Values from experiment

Q: What cohesive energy has been measured for ZnTe?
A: 2.4 eV per atom.

Q: What cohesive energy has been measured for Rb (sublimation energy)?
A: 0.858 eV per atom.

Task: give the experimental result for InAs (enthalpy of atomisation).
Answer: cohesive energy 2.82 eV per atom

Task: give the experimental result for Cu (approximate value).
Answer: cohesive energy 3.5 eV per atom

Task: give the experimental result for InAs (atomisation enthalpy).
Answer: cohesive energy 3.13 eV per atom

Q: What cohesive energy has been measured for Si (Fd-3m, diamond, sublimation energy at 0 K)?
A: 4.63 eV per atom.

Q: What cohesive energy has been measured for Sr (Fm-3m, fcc)?
A: 1.7 eV per atom.

Task: give the experimental result for SbI3.
Answer: cohesive energy 1.73 eV per atom

Q: What cohesive energy has been measured for Au (sublimation energy)?
A: 3.9 eV per atom.

Q: What cohesive energy has been measured for Dy (heat of sublimation at 298 K, 298 K)?
A: 2.89 eV per atom.

Task: give the experimental result for SiC (F-43m, 3C).
Answer: cohesive energy 6.34 eV per atom

Task: give the experimental result for Si.
Answer: cohesive energy 4.63 eV per atom